Measured properties

In the laboratory, Cr3C2 (mean) shows a linear thermal expansion coefficient of 10.3 10⁻⁶/K.
In the laboratory, In2O3 (300 to 1273 K) shows a linear thermal expansion coefficient of 7.2 10⁻⁶/K.
In the laboratory, LaS (cubic) shows a linear thermal expansion coefficient of 11.6 10⁻⁶/K.
According to lab measurements, BeO (ceramic, α, 99.5% pure, density 2.90 g/cm3, 298 to 473 K) has a linear thermal expansion coefficient of 6.4 10⁻⁶/K.
According to lab measurements, TiO2 (P42/mnm, rutile, 273 to 873 K) has a linear thermal expansion coefficient of 7.5 10⁻⁶/K.
In the laboratory, Au0.687Ag0.313 (293 to 1073 K) shows a linear thermal expansion coefficient of 17 10⁻⁶/K.
According to lab measurements, Bi2Pt (α, 700 K) has a linear thermal expansion coefficient of 13.4 10⁻⁶/K.
In the laboratory, Na (Im-3m, bcc (A2)) shows a linear thermal expansion coefficient of 71.6 10⁻⁶/K.
In the laboratory, Fe2TiO5 (orthorhombic, along b, 293 to 1293 K) shows a linear thermal expansion coefficient of 10.1 10⁻⁶/K.
In the laboratory, SrCu3Fe4O12 (A-site-ordered perovskite, 170 to 270 K) shows a linear thermal expansion coefficient of -22.6 10⁻⁶/K.
According to lab measurements, Al6Si2O13 (mullite, fused mullite, along a) has a linear thermal expansion coefficient of 4.1 10⁻⁶/K.
In the laboratory, Hg (solid, along c, 100 K) shows a linear thermal expansion coefficient of 43.2 10⁻⁶/K.